Laboratory data

formula, source, melting point [°C]
TeBr4 (monoclinic), measured, 380
AgPO3 (approximate), measured, 482
Na2HPO4(H2O)12, measured, 34.6
CoAl, measured, 1630
Pb5O4Br2 (incongruent), measured, 740
"U (approximate, uranium-235)", measured, 1133
Ag2Te (high temperature modification), measured, 960
SnCl2 (anhydrous), measured, 246
Li2ZrO3, measured, 1695
Mn2B, measured, 1580
Co, measured, 1480
KBr, measured, 737
"GaP (F-43m, sphalerite type, under pressure)", measured, 1465
K0.70Sn2.70Bi11.30Se20 (congruent), measured, 676
Mg3B2O6 (congruent), measured, 1356
"Ni(NO3)2(H2O)6 (congruent, stable modification, melting in metastable region)", measured, 57